Values from experiment

In the laboratory, Fe73.7Si16.6Al9.7 shows a Curie temperature of 500 °C.